Reported measurements

- HgGa2S4 (at 650 nm, in the basal plane): refractive index (experimental) 2.5796
- Al2SiO4F2 (at 589 nm, topaz, natural crystal, greatest principal value): refractive index (experimental) 1.625
- K2Al2(SO4)4 (at 589 nm, in the basal plane): refractive index (experimental) 1.545
- SiO2 (at 404.6 nm, quartz, relative to air, along c, 288 K): refractive index (experimental) 1.5667
- Ca2(PO4)Cl (at 589 nm, chlor-spodiosite, greatest principal value): refractive index (experimental) 1.67
- Ca3Fe2Si3O12 (Ia-3d, at 589 nm, andradite (garnet)): refractive index (experimental) 1.87
- SrF2 (cubic): refractive index (experimental) 1.442
- NbSi2 (P6222, at 1549.8 nm, C40, along c): refractive index (experimental) 3.179
- PbSe (film, IR): refractive index (experimental) 4.77
- Pt (at 632.8 nm): refractive index (experimental) 2.3
- CaMg(CO3)2 (R-3, at 589 nm, dolomite, along c, 298 K): refractive index (experimental) 1.5
- CdS (P63mc, at 14000 nm, wurtzite): refractive index (experimental) 2.26
- Si (at 488 nm, 298 K): refractive index (experimental) 4.4
- NH4H2PO4 (at 633 nm, in the basal plane): refractive index (experimental) 1.52
- CrPO4(H2O)6 (at 589 nm): refractive index (experimental) 1.56
- BaNi(CN)4(H2O)4 (at 589 nm, middle principal value): refractive index (experimental) 1.658
- NaMgCl3 (at 589 nm, middle principal value): refractive index (experimental) 1.604
- SiO2 (at 3000 nm, birefringent window material): refractive index (experimental) 1.5
- BaB2O4 (β, along c): refractive index (experimental) 1.54
- ZnS (film, approximate, visible light): refractive index (experimental) 2.3
- CaTiO3 (at 589 nm): refractive index (experimental) 2.35
- Mn7SbAsO12 (at 589 nm, manganostibite, single value): refractive index (experimental) 1.95
- Fe2SiO4 (at 589 nm, fayalite, anisotropic crystal): refractive index (experimental) 1.86
- KAlSi3O8 (at 589 nm, microcline, least principal value): refractive index (experimental) 1.514